{"formula": "SrCl2 (Fm-3m, fluorite, 300 K)", "source": "lab-measured", "density [g/cm³]": 3.052}
{"formula": "ThHg3 (P63/mmc, Ni3Sn type, calculated from X-ray lattice parameters)", "source": "lab-measured", "density [g/cm³]": 14.39}
{"formula": "Co (298 K)", "source": "lab-measured", "density [g/cm³]": 8.902}
{"formula": "W (technically pure)", "source": "lab-measured", "density [g/cm³]": 19.3}
{"formula": "Ca3Fe4(AsO4)4(OH)6(H2O)3 (arseniosiderite)", "source": "lab-measured", "density [g/cm³]": 3.6}
{"formula": "CaSnSiO5 (malayaite)", "source": "lab-measured", "density [g/cm³]": 4.3}
{"formula": "CoF2(H2O)4 (Pca21)", "source": "lab-measured", "density [g/cm³]": 2.192}
{"formula": "KF (240 K)", "source": "lab-measured", "density [g/cm³]": 2.5377}
{"formula": "CdSe (hexagonal, 293 K)", "source": "lab-measured", "density [g/cm³]": 5.68}
{"formula": "B (α rhombohedral, 293 K)", "source": "lab-measured", "density [g/cm³]": 2.465}
{"formula": "Pu (α (monoclinic), 294 K)", "source": "lab-measured", "density [g/cm³]": 19.86}
{"formula": "Ge28Sb12Se60 (amorphous)", "source": "lab-measured", "density [g/cm³]": 4.67}
{"formula": "CaMg(CO3)2 (R-3, dolomite, specific gravity of mineral)", "source": "lab-measured", "density [g/cm³]": 2.85}
{"formula": "CeO2", "source": "lab-measured", "density [g/cm³]": 7.216}
{"formula": "Cl2 (solid, 113 K)", "source": "lab-measured", "density [g/cm³]": 2.03}
{"formula": "Ca5Al2Sb6 (theoretical density from unit cell)", "source": "lab-measured", "density [g/cm³]": 4.31}